[experimental] NiSi2Se4 (monoclinic): unit cell = a = 6.038 Å, b = 3.411 Å, c = 11.014 Å
[experimental] UBe13 (single-phase sample): unit cell = a = 10.254 Å
[experimental] Ga3Te3I (Al3Te3I type): unit cell = a = 11.168 Å, b = 4.102 Å, c = 19.529 Å
[experimental] K2Co3(VO4)2CO3 (P63/m): unit cell = a = 5.093 Å, c = 22.155 Å
[experimental] Mg3Nd (β' fcc, precipitate in Mg alloy): unit cell = a = 7.36 Å
[experimental] Sm4Ge3O9(OH)6: unit cell = a = 15.145 Å, b = 10.909 Å, c = 7.161 Å
[experimental] NH4TcO4 (I41/a, scheelite): unit cell = a = 5.79 Å, c = 13.31 Å
[experimental] ZrCo2 (Fd-3m, MgCu2 type (C15)): unit cell = a = 6.954 Å
[experimental] Li0.493La0.777Ce0.044ScO3 (polycrystal, orthorhombic perovskite, nominal Li0.45La0.78Ce0.05ScO3; axes as printed, c longest (Pbnm-type setting), 298 K): unit cell = a = 5.681 Å, b = 5.796 Å, c = 8.098 Å
[experimental] Ag2HgSnS4 (orthorhombic): unit cell = a = 8.203 Å
[experimental] ZrO2 (monoclinic): unit cell = a = 5.148 Å
[experimental] AlP (cubic, 298 K): unit cell = a = 5.467 Å
[experimental] (H3O)2Mg(UO2)2(SiO4)2(H2O)4 (sklodowskite): unit cell = a = 17.382 Å, b = 7.047 Å, c = 6.61 Å
[experimental] Ca3Ru2O7: unit cell = a = 5.372 Å, b = 5.53 Å, c = 19.572 Å
[experimental] BaKPO4 (high-temperature hexagonal or trigonal form, 1273 K): unit cell = a = 5.8 Å, c = 8.15 Å
[experimental] Bi2Te3 (R-3m, tellurobismuthite): unit cell = a = 4.375 Å, c = 30.39 Å
[experimental] ZrC (Fm-3m, NaCl type, 298 K): unit cell = a = 4.696 Å
[experimental] NbH2 (Fm-3m, fluorite): unit cell = a = 4.56 Å
[experimental] (SmS)1.25TiS2 (SmS (Q) subcell of misfit layer compound, a-unique setting): unit cell = a = 5.494 Å, b = 5.818 Å, c = 10.991 Å
[experimental] Bi0.6Ce0.7O2.3 (Fm-3m, powder, fluorite, as-milled, mechanochemically synthesised): unit cell = a = 5.421 Å
[experimental] SrTiF5 (SrFeF5 type): unit cell = a = 7.099 Å, b = 7.28 Å, c = 14.787 Å
[experimental] USi (FeB type): unit cell = a = 5.66 Å, b = 7.66 Å, c = 3.91 Å
[experimental] BaFe0.9Y0.1O3 (Pm-3m, powder, cubic perovskite, oxygen-deficient (O3-δ), 298 K): unit cell = a = 4.091 Å
[experimental] LiH (Fm-3m, rock-salt, deuteride, 7LiD isotopic composition, 513 K): unit cell = a = 4.112 Å